composition, source, defect level below the conduction band [eV]
"InP (deep acceptor on In site, Fe3+/Fe2+ (5E level), thermal activation energy, semi-insulating, for Fe)", lab-measured, 0.64
"Si (interstitial, deeper electron trap E2, for V)", lab-measured, 0.46
"GaP (isoelectronic trap, Zn on Ga site, O on P site, for Zn-O pair)", lab-measured, 0.3
"SiC (6H, electron trap T1A, n-type N-doped, DLTS activation energy, tentative assignment, for carbon vacancy-carbon antisite complex)", lab-measured, 0.34
"InP (optical threshold for electron emission, probably Cr3+/Cr2+ acceptor, for Cr)", lab-measured, 0.47
"GaN (P63mc, wurtzite, deep acceptor, for Fe)", lab-measured, 0.7
Si (for Li), lab-measured, 0.033
"GaN (donor, n-type, fast neutron irradiated, proposed identity, for Ga interstitial)", lab-measured, 0.8
"Si (high-resistivity n-type, for divacancy)", lab-measured, 0.4
"KCl (optical photoionisation threshold of F' centre, leaving F centre plus free electron, for F' centre (halogen vacancy with two electrons))", lab-measured, 1.1
"Si (donor, for As)", lab-measured, 0.053
"SiC (P63mc, 6H, donor, heavily doped, nitrogen concentration about 3e18 cm-3, for N)", lab-measured, 0.066
"GaP (electron trap, n-type, tentatively Cr3+/Cr2+ acceptor, for Cr)", lab-measured, 0.85
"Si (E centre, for Sb-vacancy complex)", lab-measured, 0.44
"Lu3Al5O12 (garnet, electron trap, thermal depth, Ce-doped, 169 K TSL peak, for Lu antisite on Al site)", lab-measured, 0.4
"Si (electron emission activation energy, n-type P-doped, electron irradiated, for oxygen-vacancy complex (A-center))", lab-measured, 0.18
"SiC (P63mc, 4H, SI-5 center, negative charge state, electron-irradiated n-type, for carbon antisite-carbon vacancy pair)", lab-measured, 1.1
"GaAs (EL2, double donor, As on Ga site, approximate, for As antisite)", lab-measured, 0.75
"Ge (donor, optical ionisation energy, for P, 4.2 K)", lab-measured, 0.013
"Si (-/2- transition, hydrogenated Ag-doped p-Si, for Ag-H complex (AgH1))", lab-measured, 0.09
"Si (acceptor, substitutional, for Rh)", lab-measured, 0.31
"Si (donor, substitutional, for Rh)", lab-measured, 0.58
"Si (donor (0/+), interstitial Mn paired with B, for Mn-B pair)", lab-measured, 0.55
"SiC (P63mc, 6H, donor, cubic site, approximate, P-implanted epilayer, for P)", lab-measured, 0.11
"Si0.95Ge0.05 (film, relaxed epilayer, n-type Sb-doped, apparent activation energy, for O-vacancy pair (A-centre))", lab-measured, 0.16
"Si (shallow donor from about 10% of Te atoms, possibly a Te-defect complex, laser annealed, for Te)", lab-measured, 0.06
"Si (electron-irradiated, peak near 220 K, assignment not resolved between the two defects, for divacancy or P-vacancy pair)", lab-measured, 0.4
"Ge (donor, for O)", lab-measured, 0.1
"CdTe (donor, extrapolated to infinite dilution, for In)", lab-measured, 0.014
"Si (acceptor, interstitial, for Hf)", lab-measured, 0.1
"SiC (6H, for V)", lab-measured, 0.85
"Si (acceptor, (=/-), for divacancy)", lab-measured, 0.22